Experimental results

When Ge (Fd-3m, diamond) is measured, the thermal conductivity is 62.8 W/(m K). Researchers measured Pb0.97In0.03Te (film, lattice part, n-type, polycrystalline film, 300 K) and found that its thermal conductivity is 1.3 W/(m K). When Sn (polycrystal, pure, cast, 103 K) is measured, the thermal conductivity is 81.7 W/(m K). When UO2 (ceramic, 95% dense, 2000 K) is measured, the thermal conductivity is 2 W/(m K).